{"formula": "Ag (low-temperature limit, calorimetric)", "source": "lab-measured", "Debye temperature [K]": 226}
{"formula": "NaCl (Debye fit to heat capacity data, calorimetric)", "source": "lab-measured", "Debye temperature [K]": 280}
{"formula": "O (solid, effective value at T near half the Debye temperature, calorimetric)", "source": "lab-measured", "Debye temperature [K]": 90}
{"formula": "Y2O3 (cubic)", "source": "lab-measured", "Debye temperature [K]": 465}
{"formula": "Fe (low-temperature limit, calorimetric)", "source": "lab-measured", "Debye temperature [K]": 467}
{"formula": "Ti (from specific heat at very low temperatures, calorimetric)", "source": "lab-measured", "Debye temperature [K]": 430}
{"formula": "Zr (hexagonal)", "source": "lab-measured", "Debye temperature [K]": 250}
{"formula": "Ni (fit where Cv is about half the Dulong-Petit value, calorimetric)", "source": "lab-measured", "Debye temperature [K]": 375}
{"formula": "CdSnP2 (I-42d, chalcopyrite)", "source": "lab-measured", "Debye temperature [K]": 264}
{"formula": "MoS2 (from heat capacity at T near half theta, calorimetric)", "source": "lab-measured", "Debye temperature [K]": 290}
{"formula": "Ge (Fd-3m, diamond)", "source": "lab-measured", "Debye temperature [K]": 370}
{"formula": "Pd (fcc, calorimetric, 0 K)", "source": "lab-measured", "Debye temperature [K]": 283}
{"formula": "RbBr", "source": "lab-measured", "Debye temperature [K]": 150}
{"formula": "BN (cubic)", "source": "lab-measured", "Debye temperature [K]": 1900}
{"formula": "Ce0.217Y0.783Pd3 (calorimetric)", "source": "lab-measured", "Debye temperature [K]": 352}
{"formula": "BiPd (P21, α, monoclinic P2_1, calorimetric)", "source": "lab-measured", "Debye temperature [K]": 162}
{"formula": "Y2C3 (I-43d, Pu2C3 type)", "source": "lab-measured", "Debye temperature [K]": 530}
{"formula": "TiSi2 (Bloch-Grüneisen fit, current along given direction, along [010], resistivity)", "source": "lab-measured", "Debye temperature [K]": 520}
{"formula": "Mo (high-temperature value, T > theta/5, calorimetric)", "source": "lab-measured", "Debye temperature [K]": 380}
{"formula": "Sb2Te3", "source": "lab-measured", "Debye temperature [K]": 162}
{"formula": "PbS (neutral-atom scattering factors, diffraction)", "source": "lab-measured", "Debye temperature [K]": 145}
{"formula": "Ga (orthorhombic, from specific heat at T near half the Debye temperature, calorimetric)", "source": "lab-measured", "Debye temperature [K]": 240}
{"formula": "KCl (Fm-3m, NaCl structure, from Debye-Waller factors, diffraction, 298 K)", "source": "lab-measured", "Debye temperature [K]": 206}
{"formula": "Bi2Sr2CaCu2O8 (Bi-2212, from low-temperature specific heat fit, calorimetric)", "source": "lab-measured", "Debye temperature [K]": 217}